Values from experiment

[measured] V2O5 (Pmmn, orthorhombic, short vanadyl bond, for V-O): bond length = 1.6 Å
[measured] I2 (within I2 molecule, for I-I): bond length = 2.7 Å
[measured] NH4HSO4 (S-O(6), one of two independent tetrahedra, for S-O): bond length = 1.4 Å
[measured] YBa2Cu3O7 (orthorhombic, Ba-O(1) bond, for Ba-O): bond length = 2.7 Å
[measured] LiBO2 (II (zinc-blende superstructure), for B-O): bond length = 1.5 Å
[measured] PbTe (for Pb-Te): bond length = 3.2 Å
[measured] CsH3(SeO3)2 (phase I, Se(2)-O(5), for Se-O, 298 K): bond length = 1.7 Å
[measured] Pt5P2 (C2/c, Pt5P2 type, for Pt-Pt): bond length = 2.8 Å
[measured] UGa5Co (P4/mmm, HoGa5Co type, for Co-Ga): bond length = 2.5 Å
[measured] GeSe (shorter of 3+3 coordination distances, noncubic structure, for Ge-Se): bond length = 2.6 Å
[measured] YBa2Cu3O7 (Ba-O(2), for Ba-O): bond length = 2.8 Å
[measured] K2Zn2V10O28(H2O)16 (Zn-hummerite, mean of 10 K-O, for K-O): bond length = 3 Å
[measured] OsAs2 (Pnnm, marcasite, four of the six metal-anion distances, for Os-As): bond length = 2.5 Å
[measured] NdFO (for Nd-F): bond length = 2.4 Å
[measured] MgSO4(H2O)4 (water H2O(4), second H, for O-H): bond length = 0.98 Å
[measured] Zn2P2O7 (β, average, terminal O, for P-O): bond length = 1.6 Å
[measured] Eu80Au20 (amorphous, asymmetric line shape analysis, for Au-Eu, 50 K): bond length = 3.4 Å
[measured] Co(NH3)5Cl3 (Pnma, for Co-Cl): bond length = 2.3 Å
[measured] BaFe12O19 (P63/mmc, magnetoplumbite, octahedral Fe(5)-O(2), for Fe-O): bond length = 2.1 Å
[measured] ZrBr3 (P63/mcm, for Zr-Br): bond length = 2.7 Å
[measured] Bi1.8Ce0.2Mo3O12 (powder, ordered defect scheelite, Mo(1)-O(4) bond, for Mo-O): bond length = 1.8 Å
[measured] Li5(Li0.41Mn0.59N)3 (ordered defect variant of Li3N type, mixed Li/Mn chain site to N, for Mn-N): bond length = 1.9 Å
[measured] P4N4F8 (P21/c, cyclic tetramer, monoclinic, molecular crystal, for P-N): bond length = 1.5 Å
[measured] Nb3Br8 (R-3m, β, shortest of three Nb-Br distances, for Nb-Br): bond length = 2.6 Å
[measured] Ni3S4 (Fd-3m, polydymite, octahedral site, for Ni-S): bond length = 2.3 Å
[measured] V6O11 (mean in octahedron 1 (V1-V2), for V-O): bond length = 2 Å
[measured] Ra (Im-3m, A2 (bcc), for Ra-Ra, 298 K): bond length = 4.5 Å
[measured] Se (amorphous, for Se-Se): bond length = 2.3 Å
[measured] P4S3 (Pnma, orthorhombic, mean, for P-S): bond length = 2.1 Å
[measured] K2Pt(CN)4Br0.3(H2O)3 (Pt-Pt spacing along the chain, for Pt-Pt): bond length = 2.9 Å
[measured] Pb4FeSb6S14 (P21/c, jamesonite, average in SbS3 pyramids, for Sb-S): bond length = 2.5 Å
[measured] CsLuNb6Cl18 (mean, inner Cl ligand, for Nb-Cl): bond length = 2.4 Å